compound, source, thermal conductivity [W/(m K)]
"Bi2Te3 (polycrystal, total, ball-milled and hot-pressed, nanostructured, 330 K)", lab-measured, 1.2
"Nb (Im-3m, bcc)", lab-measured, 52.4